SrFe0.95B0.05O3 (Pm-3m, powder, cubic perovskite, oxygen-deficient, O content 3-delta) | measured | unit cell a = 3.859 Å
Na2BeSi2O6 (chkalovite) | measured | unit cell a = 21.188 Å, b = 21.129 Å, c = 6.881 Å
Sr2(BN2)Cl (orthorhombic) | measured | unit cell b = 4.168 Å
Mo0.59C0.41 (Fm-3m, α, B1 (NaCl type), nominal composition; contains small amount of η phase) | measured | unit cell a = 4.281 Å
BN (P63mc, powder, wurtzite) | measured | unit cell c = 4.2 Å
Hg (R-3m, solid, below -39 C) | measured | unit cell a = 3.464 Å, c = 6.677 Å
NiTh(NO3)6(H2O)8 | measured | unit cell a = 9.08 Å, b = 8.76 Å, c = 13.63 Å
Na2Fe2F7 (P3121, trigonal weberite) | measured | unit cell a = 7.431 Å, c = 18.258 Å
Na2Mn2Fe(PO4)3 (powder, alluaudite-type) | measured | unit cell a = 12.024 Å, b = 12.629 Å, c = 6.515 Å
SCl3SbCl6 | measured | unit cell a = 12.385 Å, b = 7.774 Å, c = 13.959 Å
CsFeP2O7 | measured | unit cell a = 7.693 Å, b = 9.959 Å, c = 8.391 Å
Cu5FeS4 (bornite, pseudocubic tetragonal) | measured | unit cell a = 10.94 Å, c = 21.88 Å
Al3Cu4 (ζ2 (monoclinic)) | measured | unit cell a = 7.07 Å, b = 4.08 Å, c = 10.02 Å
RbMnF4 (monoclinic, 298 K) | measured | unit cell a = 7.812 Å
Sr8N5 (monoclinic) | measured | unit cell a = 7.19 Å, b = 3.85 Å, c = 6.65 Å
Dy8CoGa3 (Pr8CoGa3 type) | measured | unit cell a = 10.014 Å, c = 6.871 Å
AgPb2Br5 | measured | unit cell a = 16.697 Å, b = 7.053 Å, c = 7.981 Å
IrB1.35 (monoclinic) | measured | unit cell a = 10.525 Å, b = 2.91 Å, c = 6.099 Å
GaAsO4 (trigonal, quartz form, 373 K) | measured | unit cell a = 4.994 Å, c = 11.361 Å
Th2N2S (P-3m1, hexagonal La2O3 type) | measured | unit cell c = 6.912 Å
Ni10P3Sn5 (T3, triclinic Ni10P3Sn5 type) | measured | unit cell a = 6.48 Å
LiSr2ScB4O10 | measured | unit cell a = 12.543 Å, b = 5.22 Å, c = 13.635 Å
Si3N4 (spinel-type high-pressure modification) | measured | unit cell a = 7.738 Å
RbI (Fm-3m, powder, NaCl type, 300 K) | measured | unit cell a = 7.347 Å